Values from experiment

compound, source, electron mass [m_e]
"Ge (single averaged value, four minima)", experimental, 0.22
GaAs, experimental, 0.066